Laboratory data

Researchers measured Al2O3 (R-3c, corundum, 298 K) and found that its elastic constant C33 is 490 GPa.

Researchers measured NiSO4(H2O)7 (orthorhombic, 298 K) and found that its elastic constant C33 is 34 GPa.

When Ho is measured, the elastic constant C33 is 80 GPa.

When Mg1.84Fe0.16SiO4 (olivine, 298 K) is measured, the elastic constant C33 is 249 GPa.